{"formula": "SiO2 (quartz, 298 K)", "source": "measured", "heat capacity [J/(mol K)]": 44}
{"formula": "Co (300 K)", "source": "measured", "heat capacity [J/(mol K)]": 25}
{"formula": "Al (mean over temperature range, 293 to 373 K)", "source": "measured", "heat capacity [J/(mol K)]": 24}
{"formula": "SiO2 (α-cristobalite, 298 K)", "source": "measured", "heat capacity [J/(mol K)]": 44}
{"formula": "YLiF4 (tetragonal, 300 K)", "source": "measured", "heat capacity [J/(mol K)]": 136}
{"formula": "Li (298 K)", "source": "measured", "heat capacity [J/(mol K)]": 24}
{"formula": "Al (fcc, 298 K)", "source": "measured", "heat capacity [J/(mol K)]": 24}
{"formula": "CaMgSi2O6 (diopside, 295 K)", "source": "measured", "heat capacity [J/(mol K)]": 154}